Q: What unit cell has been measured for Ga2.8O3.5N0.5 (film, cubic)?
A: a = 8.2 Å.

Q: What unit cell has been measured for Y2Ba4Cu7O15?
A: a = 3.842 Å, b = 3.881 Å, c = 50.5 Å.

Task: give the experimental result for Pm2O3 (B-type).
Answer: unit cell a = 14.25 Å, b = 3.66 Å, c = 8.93 Å

Task: give the experimental result for LiTa3O8 (lithiowodginite).
Answer: unit cell a = 9.414 Å, b = 11.526 Å, c = 5.052 Å

Q: What unit cell has been measured for (CuBr)Sr2Nb3O10 (P4/mmm, 298 K)?
A: a = 3.911 Å, c = 16.021 Å.

Task: give the experimental result for Na2Ta3S6 (powder, LiNbS2 or KNbSe2 type).
Answer: unit cell a = 3.345 Å, c = 14.54 Å

Q: What unit cell has been measured for LaMnO3.0445 (orthorhombic, GdFeO3 type, Pnma setting, 8.9% Mn4+)?
A: a = 5.72 Å, b = 7.698 Å, c = 5.53 Å.

Task: give the experimental result for CdGd2Se4 (I-43d, Th3P4 type).
Answer: unit cell a = 8.86 Å

Q: What unit cell has been measured for Ba3CaCuSi6O17 (B2mb setting)?
A: a = 14.405 Å, b = 16.077 Å, c = 7.088 Å.

Task: give the experimental result for GaFeO3.
Answer: unit cell a = 8.751 Å, b = 9.399 Å, c = 5.081 Å

Task: give the experimental result for ZrN (powder, cubic, combustion-synthesized powder).
Answer: unit cell a = 4.576 Å

Q: What unit cell has been measured for Pr0.97Co4Sb9.52Ge2.61 (Im-3, powder, filled skutterudite)?
A: a = 8.946 Å.

Task: give the experimental result for TbVO4 (I41/amd).
Answer: unit cell a = 7.177 Å, c = 6.329 Å

Q: What unit cell has been measured for V3Sb (cubic)?
A: a = 4.932 Å.

Task: give the experimental result for Cu1.71Zn1.18Sn0.99S4 (tetragonal).
Answer: unit cell a = 5.43 Å, c = 10.822 Å

Q: What unit cell has been measured for NaVO3 (α, monoclinic)?
A: a = 10.53 Å, b = 9.465 Å, c = 5.864 Å.

Task: give the experimental result for Ti0.99Mo0.01 (P63/mmc, α′ martensite (hcp)).
Answer: unit cell a = 2.945 Å, c = 4.681 Å

Q: What unit cell has been measured for Na3(NO3)(SO4)(H2O) (darapskite)?
A: a = 10.564 Å, b = 6.911 Å, c = 5.194 Å.

Task: give the experimental result for TaC0.99 (Fm-3m, B1, C-rich phase boundary).
Answer: unit cell a = 4.455 Å

Task: give the experimental result for Ca2.4Ce0.6Zr2Fe2.93O12 (I41/acd, tetragonal garnet).
Answer: unit cell a = 12.713 Å, c = 12.715 Å

Task: give the experimental result for Na8(WO4)Si6Al6O24 (WO4-nosean).
Answer: unit cell a = 9.18 Å

Task: give the experimental result for K4Nb6O17 (tetragonal).
Answer: unit cell a = 12.575 Å, c = 3.763 Å

Q: What unit cell has been measured for TeO2 (tetragonal)?
A: a = 4.79 Å.

Q: What unit cell has been measured for CsMnBr3 (P63/mmc, CsNiCl3 type)?
A: a = 7.609 Å.

Task: give the experimental result for Fe0.5Pd0.5Sb3 (Im-3, skutterudite).
Answer: unit cell a = 9.205 Å

Task: give the experimental result for MnFeSiO4 (olivine, Pbnm setting, 298 K).
Answer: unit cell a = 4.854 Å, b = 10.602 Å, c = 6.162 Å

Task: give the experimental result for LaC2 (I4/mmm, CaC2 type, 297 K).
Answer: unit cell a = 3.934 Å, c = 6.572 Å

Q: What unit cell has been measured for Al2CO (wurtzite-type)?
A: a = 3.17 Å, c = 5.06 Å.

Q: What unit cell has been measured for YbS?
A: a = 5.68 Å.

Task: give the experimental result for SrBi2Ta1.6W0.4O9 (ceramic, sintered at 1100 C).
Answer: unit cell a = 5.502 Å, b = 5.482 Å, c = 25.06 Å

Q: What unit cell has been measured for PrBi (Fm-3m, B1 (rock salt))?
A: a = 6.47 Å.

Task: give the experimental result for BaPdF4 (I4/mcm, KBrF4 type).
Answer: unit cell a = 6.12 Å, c = 10.981 Å